Laboratory data

Experiment gives Tl6SeI4 (P4/mnc) a melting point of 710 K.
Experiments find that Zr0.913Y0.087O1.957 (approximate, 8 wt% yttria-stabilised zirconia) has a melting point of 2870 K.
Experiment gives S (β, monoclinic) a melting point of 388 K.
Experiment gives RbAg4I5 (incongruent) a melting point of 505 K.
Experiment gives BaAl2Si2O8 a melting point of 1990 K.
Experiment gives Na3AlF6 (Fm-3m, β (cubic cryolite)) a melting point of 1280 K.
Experiments find that Ni(NO3)2(H2O)6 has a melting point of 330 K.
Experiments find that Sn has a melting point of 505 K.